[measured] NiF2 (tetragonal): magnetic order = antiferromagnetic
[measured] Fe2O3 (R-3c, hematite (α, corundum type), spins along [001] below -20 C; weak ferromagnet above): magnetic order = antiferromagnetic
[measured] FePt3 (fcc, atomically disordered): magnetic order = ferromagnetic
[measured] MnFeF5(H2O)2 (powder, 3D frustrated, triangle configuration, 1.5 K): magnetic order = ferrimagnetic
[measured] Ni (polycrystal, fcc, 99.97% min purity commercial nickel): magnetic order = ferromagnetic
[measured] Cd0.2CoTi0.2Fe1.6O4 (Fd-3m, spinel): magnetic order = ferrimagnetic
[measured] Fe7S8 (ordered iron vacancies): magnetic order = ferrimagnetic
[measured] Gd1.2Mo6S8: magnetic order = antiferromagnetic
[measured] GdGa (Cmcm, CrB type): magnetic order = ferromagnetic
[measured] Rh1.6Co0.4MnSn (Fm-3m, L2_1 Heusler): magnetic order = ferromagnetic
[measured] Y2Co17 (hexagonal): magnetic order = ferromagnetic
[measured] YBa2Cu3O6.1 (tetragonal): magnetic order = antiferromagnetic
[measured] LiNiPO4 (olivine): magnetic order = antiferromagnetic
[measured] Ba2Cu3O4Cl2 (I4/mmm, both Cu sublattices ordered, with small spontaneous magnetization (weak ferromagnetism)): magnetic order = antiferromagnetic
[measured] TbP: magnetic order = antiferromagnetic
[measured] DyNi2B2C (I4/mmm, LuNi2B2C type): magnetic order = antiferromagnetic
[measured] NdNiO3 (P21/c, distorted perovskite, monoclinic P21/n): magnetic order = antiferromagnetic
[measured] ErRh4B4 (below reentrant transition to normal state): magnetic order = ferromagnetic
[measured] U2N2P (P-3m1): magnetic order = antiferromagnetic
[measured] HgCr2O4 (normal spinel): magnetic order = antiferromagnetic
[measured] DyCrO4 (I41/a, powder, scheelite): magnetic order = antiferromagnetic
[measured] EuCu2P2 (I4/mmm, polycrystal, ThCr2Si2 type, about 13% Cu deficient): magnetic order = ferromagnetic
[measured] GdCo3 (R-3m, PuNi3 type): magnetic order = ferrimagnetic
[measured] Ni50Mn30Ga20 (5M martensite): magnetic order = ferromagnetic